When CaFe0.5Re0.5O3 (perovskite, from unit-cell volume) is measured, the density is 6 g/cm³.